IrSiZr is a metal, with no band gap. For yttrium monosilicide (YSi), the band gap is zero.